formula, source, density [g/cm³]
Co3S4, measured, 4.86